Measured properties

| formula | unit cell, experimental |
|---|---|
| NaAl11O17 (β-Al2O3, hexagonal) | a = 5.58 Å, c = 22.45 Å |